formula & method & thermal conductivity [W/(m K)] \\
\hline
C (Fd-3m, diamond, natural type IIa, mean of 27 specimens, 450 K) & experiment & 1250 \\
Mg (P63/mmc, hcp, 293 K) & experiment & 159 \\
Sr0.95La0.05TiO3 (perovskite, approximate value, 300 K) & experiment & 12 \\
CaSO4 (anhydrite) & experiment & 6.4 \\
Sb (polycrystal, cast electrolytic, 196 K) & experiment & 26.3 \\
SiO2 (amorphous, bulk oxide) & experiment & 1.4 \\
BeO (1273 K) & experiment & 18.8 \\
ZnO (nonporous, 473 K) & experiment & 17.05 \\
Na (polycrystal, 273 to 373 K) & experiment & 126 \\
HgTe (300 K) & experiment & 1.9 \\
CeFe4Sb12 (Im-3, polycrystal, 5.5e+21 carriers per cm³, filled skutterudite, total, p-type, 98% dense, 298 K) & experiment & 1.4 \\
Fe (400 K) & experiment & 69.6 \\